Experiment gives Na0.52Ca0.48Al1.48Si2.52O8 (andesine (high temperature)) a unit cell of a = 8.176 Å, c = 7.107 Å.
Experiments find that AlPO4(H2O)2 (variscite) has a unit cell of a = 9.85 Å, b = 9.55 Å, c = 8.5 Å.
Experiment gives Te (trigonal) a unit cell of a = 4.451 Å, c = 5.926 Å.
Experiment gives Sr2Co2O5 (brownmillerite, average cell with disordered tetrahedral chains, Imma setting) a unit cell of a = 5.464 Å, b = 15.649 Å, c = 5.567 Å.
Experiments find that AlOBr (powder, AlOCl type, orthorhombic) has a unit cell of b = 10.02 Å, c = 4.92 Å.
Experiment gives FeCr2O4 (Fd-3m, polycrystal, spinel, nominal composition, possibly slightly Fe-rich, residual Cr2O3, 298 K) a unit cell of a = 8.375 Å.
Experiment gives Na3GaP3O9N (cubic) a unit cell of a = 9.35 Å.
Experiment gives NiB (orthorhombic) a unit cell of a = 2.936 Å, b = 7.38 Å, c = 2.968 Å.
Experiment gives TiB2 (P6/mmm, C32) a unit cell of a = 3.02 Å, c = 3.21 Å.
Experiments find that Pb2GeSe4 (α, monoclinic) has a unit cell of a = 8.445 Å, b = 7.131 Å, c = 13.808 Å.
Experiments find that Ba8(BN2)5F (triclinic) has a unit cell of a = 4.204 Å, b = 20.92 Å, c = 20.95 Å.
Experiment gives Zr (Im-3m, β, bcc, phase stable above 862 C) a unit cell of a = 3.61 Å.